- GaP (at 1000 nm, 300 K): refractive index (measured) 3.17
- AgBr (at 12670 nm, cubic): refractive index (measured) 2.162
- Fe2(SO4)3 (at 589 nm, o, least principal value): refractive index (measured) 1.802
- Fe2O3 (at 671 nm, α, along c): refractive index (measured) 2.78
- AgCl (at 1200 nm, 293 K): refractive index (measured) 2.0158
- K2Fe(SO4)2(H2O)6 (at 434 nm, middle principal value): refractive index (measured) 1.492
- NaH2PO4(H2O)2 (at 589 nm, orthorhombic, greatest principal value): refractive index (measured) 1.4814
- Ca2Mn(AsO4)2(H2O)2 (at 589 nm, middle principal value): refractive index (measured) 1.721